{"formula": "Mg3Al2Si3O12 (pyrope, to ilmenite-type)", "source": "lab-measured", "transition pressure [kbar]": 245}
{"formula": "Ba (higher-pressure Ba transition, increasing pressure, 298 K)", "source": "lab-measured", "transition pressure [kbar]": 126}
{"formula": "KBr", "source": "lab-measured", "transition pressure [kbar]": 17}
{"formula": "CeAl2 (γ, to collapsed α phase, approximate)", "source": "lab-measured", "transition pressure [kbar]": 80}
{"formula": "NaCl (Fm-3m, NaCl type, to CsCl structure, 298 K)", "source": "lab-measured", "transition pressure [kbar]": 300}
{"formula": "P (yellow, to black phosphorus, shock, above 200 C)", "source": "lab-measured", "transition pressure [kbar]": 80}
{"formula": "Yb4Bi3 (I-43d, anti-Th3P4 type, to deficiency NaCl-type structure (tentative), sluggish, approximate onset)", "source": "lab-measured", "transition pressure [kbar]": 120}
{"formula": "AgGaS2 (I-42d, chalcopyrite)", "source": "lab-measured", "transition pressure [kbar]": 42}
{"formula": "SmS (semiconducting, to collapsed mixed-valence metallic phase, increasing pressure, approximate)", "source": "lab-measured", "transition pressure [kbar]": 6}
{"formula": "GaP (powder, cubic, to tetragonal beta-Sn type structure, onset on loading, ruby scale, 301 K)", "source": "lab-measured", "transition pressure [kbar]": 215}
{"formula": "Mg2SiO4 (β, to γ (spinel), at 1000 C, coexisting with stishovite, 1273 K)", "source": "lab-measured", "transition pressure [kbar]": 190}
{"formula": "Ce (γ fcc, to α fcc (isostructural), 298 K)", "source": "lab-measured", "transition pressure [kbar]": 8}